Values from experiment

YbSm2S4 (I-43d, Th3P4 type) | measured | unit cell a = 8.465 Å